Values from experiment

GaAs (zinc blende, direct) by measurement -> band gap 1.44 eV
CuGaS2 (chalcopyrite) by measurement -> band gap 2.4 eV
SrTiO3 (Pm-3m, cubic perovskite) by measurement -> band gap 3.3 eV
Sb2S3 (film, solar cell absorber, rounded value) by measurement -> band gap 1.7 eV
Li2PbSiS4 (tetragonal) by measurement -> band gap 2.51 eV
Mg0.02Zn0.98O (P63mc, film, wurtzite) by measurement -> band gap 3.29 eV
GaN (hexagonal, direct, extrapolated to 0 K, 0 K) by measurement -> band gap 3.51 eV
C (Fd-3m, diamond, indirect) by measurement -> band gap 5.52 eV
SiC (F-43m, 3C, low temperature) by measurement -> band gap 2.4 eV
CuTa2O6 (approximate) by measurement -> band gap 2.4 eV
WO3 (amorphous, film, anodic oxide) by measurement -> band gap 3.1 eV
Pb3Te(Zn2Ge)Ge2O14 (trigonal) by measurement -> band gap 3.43 eV
As2S3 by measurement -> band gap 2.44 eV
InAs (direct, 300 K) by measurement -> band gap 0.38 eV
CdSe (direct) by measurement -> band gap 1.72 eV
PbSe (Fm-3m, rock salt, direct, at zone edge along <111>, 290 K) by measurement -> band gap 0.27 eV
Zn0.56Mg0.44Se by measurement -> band gap 3.0 eV
Sr2IrO4 (Mott insulating gap, from local density of states, scanning tunnelling spectroscopy) by measurement -> band gap 0.62 eV
AgInS2 by measurement -> band gap 2.0 eV
Cs2MnSn3Se8 (orthorhombic) by measurement -> band gap 1.86 eV
Bi2Te3 by measurement -> band gap 0.18 eV
AlSb (thermal gap, extrapolated to 0 K) by measurement -> band gap 1.6 eV
CdTe (direct) by measurement -> band gap 1.41 eV
CuSbS2 (approximate) by measurement -> band gap 1.5 eV